Measured properties

formula & method & elastic constant C13 [GPa] \\
\hline
Mg (P63/mmc, hcp, adiabatic, 298 K) & experiment & 21.57 \\
Na2Al2Si3O10(H2O)2 (natrolite) & experiment & 29.7 \\
CaWO4 (tetragonal, 298 K) & experiment & 39.2 \\
CaCO3 (R-3c, calcite) & experiment & 56.8 \\
Bi (R-3m, α-As type) & experiment & 24.9 \\
CaSO4(H2O)2 (gypsum) & experiment & 28.2 \\
H2O (ice, hexagonal, 270 K) & experiment & 5.63 \\
KH2AsO4 (I-42d, tetragonal, 293 K) & experiment & 13.58 \\
Be (hexagonal, 150 K) & experiment & 12 \\
ZrSiO4 (tetragonal, 298 K) & experiment & 154.2 \\
Re (hexagonal, 298 K) & experiment & 206 \\
KH2PO4 (293 K) & experiment & 14.94 \\